Reported measurements

formula	thermal conductivity (experimental) [W/(m K)]
ZrB2 (ceramic, hot-pressed at 1800 °C, no additive, 673 K)	53
Ni	87.92
C (polycrystal, graphite, pyrolytic graphite, along c, 298 K)	2.08
CuCl (cubic, 500 K)	0.5